Experimental results

In the laboratory, Fe2(MoO4)3 (powder, sample also contains excess MoO3, for Fe, 298 K) shows a quadrupole splitting of 0.19 mm/s.
In the laboratory, SnO (film, α, annealed at 200 C, film also contains SnO2, for Sn, 295 K) shows a quadrupole splitting of 1.3 mm/s.
According to lab measurements, YBa4Cu2.95Fe0.05O8.5 (1-4-3, doublet A; vacuum-annealed at 700 C, oxygen content nominal, for Fe, 298 K) has a quadrupole splitting of 0.72 mm/s.
In the laboratory, AuBr (for Au, 4.2 K) shows a quadrupole splitting of 4.2 mm/s.
According to lab measurements, SnClF (for Sn, 80 K) has a quadrupole splitting of 1.1 mm/s.
In the laboratory, SnO (amorphous, film, SnO component of as-deposited film, 3.6% oxygen, for Sn, 295 K) shows a quadrupole splitting of 1.8 mm/s.
According to lab measurements, FeNiAlO4 (Fd-3m, disordered spinel, Fe3+ on A sites, for Fe) has a quadrupole splitting of 0.53 mm/s.
According to lab measurements, TmFe4B (6i site, 0 B neighbours, for Fe, 300 K) has a quadrupole splitting of 0.5 mm/s.
In the laboratory, Mg2Ca0.5Fe0.5Al1.5Cr0.5Si3O12 (Ia-3d, garnet, eightfold Fe2+, for Fe, 298 K) shows a quadrupole splitting of 3.6 mm/s.
In the laboratory, NH4Sn2F5 (for Sn, 80 K) shows a quadrupole splitting of 1.9 mm/s.
In the laboratory, Li1.45FePS3 (Fe(A) site, as in host, for Fe, 298 K) shows a quadrupole splitting of 1.6 mm/s.
In the laboratory, Fe3Zn10 (I-43m, gamma, site B, nominal composition, for Fe) shows a quadrupole splitting of 0.5 mm/s.
In the laboratory, Mg0.676Fe0.521Al1.773Ti0.018O4 (Fd-3m, spinel, Fe3+, smaller-area doublet, for Fe, 220 K) shows a quadrupole splitting of 0.43 mm/s.
In the laboratory, Zr3Fe (stable, Re3B type, for Fe, 298 K) shows a quadrupole splitting of 0.91 mm/s.
In the laboratory, Y2Fe14B (16k2 site, for Fe, 298 K) shows a quadrupole splitting of 0.11 mm/s.
According to lab measurements, Fe3(PO4)2(OH)2 (barbosalite, Fe3+, 47% area, natural sample 1, for Fe, 298 K) has a quadrupole splitting of 0.41 mm/s.
According to lab measurements, FeF3 (for Fe, 4.2 K) has a quadrupole splitting of 0.04 mm/s.
According to lab measurements, BaFe11MnO19 (hexaferrite, 2b site, for Fe, 80 K) has a quadrupole splitting of 2.1 mm/s.
According to lab measurements, FeO(OH) (powder, akaganeite (β), doublet D2, Cl-containing, undoped, sample Aka-0.10, for Fe, 298 K) has a quadrupole splitting of 0.95 mm/s.
In the laboratory, La0.8Sr0.2Mn0.98Fe0.02O3 (R-3c, polycrystal, rhombohedral R-3c, for Fe, 298 K) shows a quadrupole splitting of 0.23 mm/s.
According to lab measurements, OsO2 (188Os 155.02 keV line, as eQVzz/4, asymmetry taken as zero, for Os) has a quadrupole splitting of 1.6 mm/s.
In the laboratory, NdCo12B6 (18g site, doped with 0.5 wt% 57Fe, for Fe, 298 K) shows a quadrupole splitting of 0.87 mm/s.
According to lab measurements, FeNi (powder, ordered, approximate; minor component in annealed mechanically alloyed Fe60Ni40, for Fe, 298 K) has a quadrupole splitting of 0.2 mm/s.
In the laboratory, SnBr2 (for Sn) shows a quadrupole splitting of 0.2 mm/s.